NaCN (I, cubic, 298 K) by measurement -> standard entropy 27.63 cal/(mol K)
CaFe(SiO3)2 (hedenbergite) by measurement -> standard entropy 40.7 cal/(mol K)
WO3 (monoclinic, 298 K) by measurement -> standard entropy 18.14 cal/(mol K)
Ge (298 K) by measurement -> standard entropy 7.45 cal/(mol K)
CaSO4 (soluble, β) by measurement -> standard entropy 25.9 cal/(mol K)
BaCl2(H2O)1 (298 K) by measurement -> standard entropy 40 cal/(mol K)
FeS (298 K) by measurement -> standard entropy 14.41 cal/(mol K)
Sr(BrO3)2(H2O) (298 K) by measurement -> standard entropy 67 cal/(mol K)
SiO2 (α-quartz, 298 K) by measurement -> standard entropy 10.1 cal/(mol K)
Mg3Sb2 (α, 298 K) by measurement -> standard entropy 31.15 cal/(mol K)
CdSb (298 K) by measurement -> standard entropy 22.2 cal/(mol K)
BaMoO3 (298 K) by measurement -> standard entropy 33.7 cal/(mol K)
Nd2Se3 (powder, 298.15 K) by measurement -> standard entropy 53.55 cal/(mol K)
AgI (hexagonal) by measurement -> standard entropy 27.6 cal/(mol K)
YH3 (298 K) by measurement -> standard entropy 10.019 cal/(mol K)
NiAl2O4 (298 K) by measurement -> standard entropy 23.5 cal/(mol K)